{"formula": "Si ((111) face, n-type, epitaxial type A NiSi2, with NiSi2)", "source": "experimental", "Schottky barrier for electrons [eV]": 0.65}